Laboratory data

CoI2(H2O)6 (hexagonal) | lab-measured | density 2.8 g/cm³
OsCl4 (293 K) | lab-measured | density 4.4 g/cm³
La2Ge2Se7 | lab-measured | density 5.6 g/cm³
PbSO4 (anglesite) | lab-measured | density 6.4 g/cm³
Al2SiO4F1.8(OH)0.2 (topaz, natural, 18.50% F, 0.93% water) | lab-measured | density 3.6 g/cm³
LiCl | lab-measured | density 2.1 g/cm³
LiAl(PO4)F (amblygonite) | lab-measured | density 3 g/cm³
Cu2MgSnSe4 (tetragonal, directly measured density) | lab-measured | density 5.2 g/cm³
CaSiO3 (wollastonite, triclinic) | lab-measured | density 2.8 g/cm³
SbAs | lab-measured | density 6 g/cm³
Ca3SiO5 (P1, triclinic) | lab-measured | density 3.1 g/cm³
Fe (cubic) | lab-measured | density 7.9 g/cm³
Cd (P63/mmc, hexagonal, synthetic) | lab-measured | density 8.7 g/cm³
Cu7Hg6 (kolymite, cubic) | lab-measured | density 13 g/cm³
Pr (P63/mmc, double hcp, 298 K) | lab-measured | density 6.8 g/cm³
SiO2 (quartz, specific gravity of mineral) | lab-measured | density 2.7 g/cm³
As (grey, specific gravity, 288 K) | lab-measured | density 5.7 g/cm³
Re (73 K) | lab-measured | density 21 g/cm³
Cu2BaGeS4 (trigonal, calculated from X-ray cell) | lab-measured | density 4.5 g/cm³
Nd2Pb(SiSe4)2 (trigonal, calculated from X-ray cell) | lab-measured | density 5.7 g/cm³
Li4Ti5O12 (Fd-3m, spinel) | lab-measured | density 3.5 g/cm³
NiSiF6(H2O)6 (trigonal) | lab-measured | density 2.1 g/cm³
FeAl2(PO4)2(OH)2(H2O)6 (vauxite, calculated from X-ray cell) | lab-measured | density 2.4 g/cm³
Na2In2GeS6 (monoclinic, from X-ray cell) | lab-measured | density 3.3 g/cm³